formula	superconducting temperature (experimental) [K]
In (bulk metal)	3.407
Hf	0.13
ThNi2B2C	8
Ba0.89Ir4P12 (filled skutterudite)	5.6
N0.85Nb0.75Zr0.25	12.96
Ba0.6K0.4Fe2As2 (optimally doped, approximate)	38
Mo6S8Y1.2 (R-3, Mo6PbS8 type)	3
NaAlSi	6.9
Bi2Sr2CuO6 (oxygen excess present)	10
Li0.07ZrNCl (powder, YOF type)	15.2
Ir2Th	6.5
HgBa2Ca2Cu3O8 (film, Hg-1223, onset, approximate, film on (100) SrTiO3)	131
HgBa2Ca4Cu5O12 (Hg-1245, outer CuO2 planes, O12+delta)	108
B4LuRu4 (B4LuRu4 type (tI72))	2
PtTe	0.59
KHgC4 (β, stage 1, repeat distance 1083 pm)	0.7
HoMo6S8 (Chevrel, upper critical temperature, reentrant superconductor)	2
YBa2Cu3O7 (film, orthorhombic (123), onset, plasma-sprayed coating, oxygen annealed at 950 C)	90.4
ErNi1.9Co0.1B2C	3
CsK2C60 (fcc, diamagnetic onset)	24
BaPb0.75Bi0.25O3 (hydrothermally grown, transition width 1.8 K)	11.7
Ti0.5Nb0.2Ta0.3 (approximate)	8.9
Nb3Sn0.95As0.05 (Pm-3n, A15)	18.2
Bi2Sr2CaCu2O8 (Bi-2212, annealed in air at 500 C, overdoped)	83.5